Another example is dibismuth trimolybdenum dodecaoxide (Bi2Mo3O12), with a band gap of 2.88 eV.

Lanthanum stannate (La2Sn2O7) ($E_g$ = 4.5 eV) is a wide-gap material.